Measured properties

Experiment gives FeS2 (pyrite, 298 K) a formation enthalpy of -38.62 kcal/mol.

Experiment gives SnS2 (298 K) a formation enthalpy of -36.7 kcal/mol.

Experiment gives KHg3 a formation enthalpy of -26 kcal/mol.

Experiment gives Cr2N (298.15 K) a formation enthalpy of -30.8 kcal/mol.

Experiments find that TiB2 (298 K) has a formation enthalpy of -72.7 kcal/mol.

Experiments find that BaAl2O4 (298 K) has a formation enthalpy of -557.88 kcal/mol.

Experiment gives NbO2 (tetragonal, TiO2 type, 298 K) a formation enthalpy of -190.9 kcal/mol.

Experiment gives Ta2C (298 K) a formation enthalpy of -51 kcal/mol.

Experiment gives PBr5 (298 K) a formation enthalpy of -66 kcal/mol.

Experiments find that K2S3O6 has a formation enthalpy of -409.7 kcal/mol.

Experiment gives LuOCl (298 K) a formation enthalpy of -227 kcal/mol.

Experiments find that FeCO3 (291 K) has a formation enthalpy of -172.6 kcal/mol.

Experiments find that Fe0.95O (Fm-3m, wüstite, 298 K) has a formation enthalpy of -63.7 kcal/mol.

Experiment gives ZrCl2 a formation enthalpy of -124 kcal/mol.

Experiments find that GeO (brown form, 298.15 K) has a formation enthalpy of -62.6 kcal/mol.

Experiment gives NiSe1.143 (298 K) a formation enthalpy of -19.05 kcal/mol.

Experiment gives RbBr (298 K) a formation enthalpy of -95.82 kcal/mol.

Experiments find that CaSiO3 (298 K) has a formation enthalpy of -378 kcal/mol.

Experiment gives Fe3C (298 K) a formation enthalpy of 5.4 kcal/mol.

Experiments find that NaNH2 (orthorhombic, 298 K) has a formation enthalpy of -28.4 kcal/mol.

Experiment gives AgI (298 K) a formation enthalpy of -15.14 kcal/mol.

Experiment gives YSb (Fm-3m, NaCl type) a formation enthalpy of -53 kcal/mol.

Experiments find that YC2 (298.15 K) has a formation enthalpy of -26 kcal/mol.

Experiment gives B2S3 (298 K) a formation enthalpy of -57 kcal/mol.